AuAgTe4 (at 420 nm, sylvanite, minimum) by measurement -> reflectance 41 %
Cu (at 1500 nm, commercially pure, normal incidence) by measurement -> reflectance 93.8 %
Tl2S (R-3, at 546 nm, carlinite, R1, lower of the bireflectance pair) by measurement -> reflectance 38.8 %
NiAs2 (Pnnm, at 400 nm, rammelsbergite, R1, polished section) by measurement -> reflectance 53.1 %
Mo (at 387.4 nm) by measurement -> reflectance 54 %
CaMnSiO4 (at 589 nm, glaucochroite, maximum of anisotropic reflectance) by measurement -> reflectance 7.1 %
Co (at 2480 nm, along c) by measurement -> reflectance 78.2 %
Pb9As4S15 (at 370 nm, gratonite, mean over grains, unpolarised, in air) by measurement -> reflectance 38.9 %
FeS2 (Pa-3, pyrite, visible light) by measurement -> reflectance 54 %
Au (at 10600 nm) by measurement -> reflectance 97.7 %
Cr (at 500 nm, polished metal) by measurement -> reflectance 55 %
Sn (film, at 546.1 nm, evaporated film, 42-200 nm thick) by measurement -> reflectance 70 %